Researchers measured HoCo12B6 (R-3m) and found that its Curie temperature is 146 K.
Researchers measured Dy0.48Er0.32Gd0.2Co2 (F-43m, polycrystal, cubic C15 superstructure, upper of two magnetic transitions, in 0.03 T) and found that its Curie temperature is 179 K.